- K3(UO2)2F7(H2O)2 (at 589 nm, greatest principal value): refractive index (measured) 1.502
- Si (amorphous, film, at 600 nm, approximate): refractive index (measured) 4.5